The bandgap is 3.0 eV for Bi2W2O9 and 1.7 eV for SnWO4 (α).